Laboratory data

KBr (rocksalt) | experimental | Poisson's ratio 0.3
Al2O3 (α) | experimental | Poisson's ratio 0.2
Ca0.07Ba0.23Co3.95Ni0.05Sb12 (Im-3, polycrystal, skutterudite, 96% dense, 298 K) | experimental | Poisson's ratio 0.22
Ge (isotropic-solid value) | experimental | Poisson's ratio 0.2
Si | experimental | Poisson's ratio 0.224
HfNiSn (polycrystal, half-Heusler, hot-pressed) | experimental | Poisson's ratio 0.223
LiF (isotropic-solid value) | experimental | Poisson's ratio 0.187
LiNbO3 (R3c) | experimental | Poisson's ratio 0.25
Al2O3 (corundum) | experimental | Poisson's ratio 0.24
SiC (polycrystal, CVD, 293 K) | experimental | Poisson's ratio 0.21
Y3Fe5O12 (Ia-3d, garnet, Hill average of single-crystal elastic constants, 293 K) | experimental | Poisson's ratio 0.294
Ru (P63/mmc, hcp, annealed, 298 K) | experimental | Poisson's ratio 0.25
PbS (isotropic-solid value) | experimental | Poisson's ratio 0.267
MgO (isotropic aggregate, zero pressure) | experimental | Poisson's ratio 0.17
YBa2Cu3O7 (4.2% porosity) | experimental | Poisson's ratio 0.163
TlCdF3 (Pm-3m, cubic perovskite, Hill average of single-crystal elastic constants, 298 K) | experimental | Poisson's ratio 0.333